U3O8 (for U, 293 K) was studied experimentally, and its effective paramagnetic moment equals 1.59 μB.